Measured properties

- SrCl2 (cubic): formation enthalpy (experimental) -836 kJ/mol
- SrSO4 (298 K): formation enthalpy (experimental) -1440 kJ/mol
- KO2 (tetragonal CaC2 type, 298 K): formation enthalpy (experimental) -283 kJ/mol
- AsS (realgar, 298.15 K): formation enthalpy (experimental) -31 kJ/mol
- KAl3Si3O10(OH)2 (muscovite, 298 K): formation enthalpy (experimental) -5970 kJ/mol
- NaCl (from reaction enthalpies via Hess's law): formation enthalpy (experimental) -411 kJ/mol
- Al2O3: formation enthalpy (experimental) -1670 kJ/mol
- TiO2 (298 K): formation enthalpy (experimental) -942 kJ/mol
- LaSn3: formation enthalpy (experimental) -254 kJ/mol
- SeO2 (298 K): formation enthalpy (experimental) -225 kJ/mol
- Na2SiO3 (amorphous, glass, 298.16 K): formation enthalpy (experimental) -1510 kJ/mol
- Cu2Se (α cubic): formation enthalpy (experimental) -55 kJ/mol
- CaF2 (α, 298 K): formation enthalpy (experimental) -1220 kJ/mol
- Cd3(AsO4)2 (298.15 K): formation enthalpy (experimental) -1930 kJ/mol
- K2ZrSi3O9 (wadeite, 298 K): formation enthalpy (experimental) -4570 kJ/mol
- CuS (hexagonal): formation enthalpy (experimental) -53 kJ/mol